{"formula": "CeO2 (fluorite, 298 K)", "source": "experimental", "elastic constant C12 [GPa]": 105}
{"formula": "Ti0.6821Nb0.2460Ta0.0361Zr0.0358 (Im-3m, β (bcc), composition converted from wt%)", "source": "experimental", "elastic constant C12 [GPa]": 104.2}
{"formula": "Ca10(PO4)6F2 (fluorapatite, 298 K)", "source": "experimental", "elastic constant C12 [GPa]": 46}
{"formula": "AgI (α (bcc), 613 K)", "source": "experimental", "elastic constant C12 [GPa]": 12.9}
{"formula": "Hg (solid, 83 K)", "source": "experimental", "elastic constant C12 [GPa]": 28.9}
{"formula": "CaWO4 (tetragonal, 298 K)", "source": "experimental", "elastic constant C12 [GPa]": 62.6}
{"formula": "Ho (300 K)", "source": "experimental", "elastic constant C12 [GPa]": 26.1}
{"formula": "BN (cubic, 298 K)", "source": "experimental", "elastic constant C12 [GPa]": 190}
{"formula": "SiC (6H, mixed polytype specimen, predominantly 6H, 298 K)", "source": "experimental", "elastic constant C12 [GPa]": 92}
{"formula": "GaAs (cubic, 298 K)", "source": "experimental", "elastic constant C12 [GPa]": 53.5}
{"formula": "CsF (Fm-3m, NaCl structure, adiabatic, 298 K)", "source": "experimental", "elastic constant C12 [GPa]": 13.8}
{"formula": "Ni (cubic, 298 K)", "source": "experimental", "elastic constant C12 [GPa]": 147.3}
{"formula": "Ca3Al2Si3O12 (grossular garnet, 300 K)", "source": "experimental", "elastic constant C12 [GPa]": 92.2}
{"formula": "CdF2 (Fm-3m, fluorite, 300 K)", "source": "experimental", "elastic constant C12 [GPa]": 68}
{"formula": "Si (Fd-3m, diamond, 293 K)", "source": "experimental", "elastic constant C12 [GPa]": 63.93}
{"formula": "GaSb (F-43m, sphalerite, 298 K)", "source": "experimental", "elastic constant C12 [GPa]": 40.4}